Reported measurements

## SiO2 (with Si, SiO2's edge is higher)
Lab-measured results
size of the conduction band offset: 3.13 eV